formula, source, refractive index
"BaTiO3 (at 532.1 nm, in the basal plane)", experimental, 2.476
"LiKSO4 (at 589 nm, hexagonal, in the basal plane)", experimental, 1.4723
"Ca4Na2Ti4Si3O18F2 (at 589 nm, fersmannite, single listed value)", experimental, 1.93
"Rb2Ni(SO4)2(H2O)6 (at 431 nm, middle principal value)", experimental, 1.5066